composition	unit cell (measured)
YbSI (hexagonal)	a = 10.55 Å, c = 4.09 Å
RhAs (MnP type (B31))	c = 6.061 Å
Ag0.9284Ge0.0716 (solid solution, 7.16 at-% Ge)	a = 4.087 Å
Ce(Co0.167Rh0.833)2	a = 7.491 Å
PtO2 (polytype III)	a = 3.11 Å, c = 12.6 Å
HfSe2 (octahedral)	a = 3.748 Å, c = 6.159 Å
MnBr2(H2O)4 (cis, monoclinic)	a = 11.668 Å, b = 9.824 Å, c = 6.316 Å
SrTb2S4 (CaFe2O4 type)	a = 11.96 Å, b = 14.35 Å, c = 4.01 Å
Rh2B (Rh2Ge type)	a = 5.42 Å, b = 3.98 Å
K2BaNi(NO2)6 (cubic)	a = 10.73 Å
SrMgSi	a = 7.78 Å, b = 4.56 Å, c = 8.49 Å
I2 (A14, 299 K)	a = 7.271 Å, b = 9.803 Å, c = 4.792 Å